Task: give the experimental result for TiB2 (hexagonal, whisker).
Answer: density 4.5 g/cm³

Q: What density has been measured for CdTe?
A: 5.855 g/cm³.

Task: give the experimental result for AgO.
Answer: density 7.48 g/cm³

Q: What density has been measured for UN2 (face-centred cubic)?
A: 11.73 g/cm³.

Q: What density has been measured for TiAl (P4/mmm, L1_0)?
A: 3.91 g/cm³.

Task: give the experimental result for (NH4)2PdCl4 (298 K).
Answer: density 2.17 g/cm³

Task: give the experimental result for NbS2 (rhombohedral, 298 K).
Answer: density 4.4 g/cm³

Task: give the experimental result for Fe3Al2Si3O12 (garnet, 298 K).
Answer: density 4.318 g/cm³

Task: give the experimental result for K2Sb(AsO4)O2 (Pnma, calculated from unit cell).
Answer: density 3.79 g/cm³

Task: give the experimental result for Mn (δ (bcc), high-temperature phase, listed under 20 C).
Answer: density 6.3 g/cm³

Q: What density has been measured for NaAlSi2O6(H2O) (analcime, approximate)?
A: 2.25 g/cm³.

Q: What density has been measured for BaCu3(VO4)2(OH)2 (vesignieite, calculated specific gravity)?
A: 4.682 g/cm³.